Values from experiment

ErFe2H3.9 (powder) was studied experimentally, and its Curie temperature equals 280 K.
As measured, Pd0.99Fe0.01 (polycrystal) is found to have a Curie temperature of 37.3 K.
Gd3Fe5O12 (garnet) was studied experimentally, and its Curie temperature equals 566 K.
As measured, CeSi1.7 (I41/amd, α-ThSi2 type, upper of two transitions) is found to have a Curie temperature of 13.7 K.
As measured, Nd (Fm-3m, fcc) is found to have a Curie temperature of 29 K.
Fe3Se4 (NiAs type) was studied experimentally, and its Curie temperature equals 314 K.
As measured, UMn2Ge2 is found to have a Curie temperature of 390 K.
NdMn2Ge2 (I4/mmm, ThCr2Si2 type) was studied experimentally, and its Curie temperature equals 334 K.
La0.667Sr0.333MnO3 was studied experimentally, and its Curie temperature equals 370 K.
As measured, EuO is found to have a Curie temperature of 69.1 K.
As measured, Co2Ba0.6Sr2.4Fe24O41 is found to have a Curie temperature of 638 K.
As measured, La(Ni0.975Al0.025)13 (amorphous) is found to have a Curie temperature of 220 K.